Researchers measured RuSr2Gd1.5Ce0.5Cu2O10 (ceramic, intragranular transition, zero field, oxygen-deficient (O10-delta), annealed in 62 atm oxygen) and found that its superconducting temperature is 37.5 K.
Researchers measured PrO0.89F0.11FeAs (1111) and found that its superconducting temperature is 52 K.
Researchers measured La (crystalline bulk element, uncharged) and found that its superconducting temperature is 4.88 K.
Researchers measured MoS2 (electron-doped by ionic-liquid gating) and found that its superconducting temperature is 9.4 K.
When YBa2Cu3O7 (film, Y-123, offset temperature, highest of 30 sputtered c-axis films on SrTiO3) is measured, the superconducting temperature is 88.7 K.
When IrV2 (Pm-3n, A15) is measured, the superconducting temperature is 1.39 K.
When RhBe2 is measured, the superconducting temperature is 1.37 K.
Researchers measured Mo (film, ion-beam sputtered with Ne) and found that its superconducting temperature is 4.8 K.
Researchers measured Nb0.05Mo0.35Re0.15Ru0.35Rh0.10 (P63/mmc, hcp, nominal composition, trace impurities) and found that its superconducting temperature is 7.54 K.
Researchers measured Be (approximate value) and found that its superconducting temperature is 0.023 K.
Researchers measured LaRu2P2 and found that its superconducting temperature is 4.1 K.
Researchers measured Ga (β) and found that its superconducting temperature is 6.5 K.
Researchers measured BiNi (P63/mmc, B81, hexagonal) and found that its superconducting temperature is 4.24 K.
When PdH (Fm-3m, NaCl type, approximate value) is measured, the superconducting temperature is 9 K.
Researchers measured Tc (P63/mmc, A3) and found that its superconducting temperature is 8.22 K.
When La2CuO4.12 is measured, the superconducting temperature is 42 K.
Researchers measured YBa2Cu3O7 (123, approximate) and found that its superconducting temperature is 90 K.
Researchers measured YBa2Cu4O8 (optimal stoichiometry) and found that its superconducting temperature is 81 K.
Researchers measured KTl1.5C4 (stage-one) and found that its superconducting temperature is 2.7 K.
When Pd2Zr0.9Nb0.1Al (polycrystal, Heusler, transition midpoint) is measured, the superconducting temperature is 2.1 K.
When La0.85Sr0.15FeAsO is measured, the superconducting temperature is 25 K.
When Rb2KC60 (fcc) is measured, the superconducting temperature is 26.4 K.
Researchers measured Ca0.88La0.12Fe(As0.9Sb0.1)2 (112-type, monoclinic) and found that its superconducting temperature is 47 K.
When SN (P21/c, polymeric (SN)x, monoclinic, less perfect crystals, resistivity ratio about 3) is measured, the superconducting temperature is 0.26 K.
When Ba2CaCu2O6 (0212, highest reported, ideal formula) is measured, the superconducting temperature is 90 K.
When Mo2N (cubic) is measured, the superconducting temperature is 5 K.
When RuSiTa (oI36) is measured, the superconducting temperature is 3.15 K.
Researchers measured TlBa2Ca2Cu3O9 (Tl-1223, after extended oxygen anneals) and found that its superconducting temperature is 117 K.
When Ti0.30Zr0.22Nb0.48 (as-cast) is measured, the superconducting temperature is 8.9 K.
Researchers measured Ta5Mo30W10Re35Ru20 (P42/mnm, σ) and found that its superconducting temperature is 6.2 K.
When In is measured, the superconducting temperature is 3.4 K.
Researchers measured ErRh1.1Sn3.6 (re-entrant superconductor; phase II or III, not distinguished) and found that its superconducting temperature is 0.97 K.